Experimental results

composition	thermal conductivity (lab-measured) [W/(cm K)]
SiC (P63mc, 6H, doping 2e18 cm-3, 293 K)	3.2
Ca0.099Ba0.901TiO3 (sample density 5.6 g/cm3, 422.7 K)	0.0305
Zn (purity at least 99.9%, 100 K)	1.32
Mo (purity at least 99.9%, 100 K)	1.79
Pb (high-purity, 300 K)	0.353
Y3Al5O12 (along [111], 873 K)	0.046
ZnGeAs2 (300 K)	0.11
ZnSO4(H2O)7 (0.25 wt% FeSO4·7H2O impurity, first cooling run, 20.5 K)	0.252
YAlO3 (orthorhombic perovskite, Nd-doped, in ac plane 45 degrees from c)	0.11
W (solid at melting point, 3653 K)	0.895
GaSb (F-43m, zincblende)	0.33
Co0.07Fe2.93O4 (annealed at 1620 K in low-pressure O2, vacancy concentration 8e18 cm-3, 302.36 K)	0.056